Laboratory data

compound	density (experimental) [g/cm³]
KYbO2 (R-3m, α-NaFeO2 type)	6.61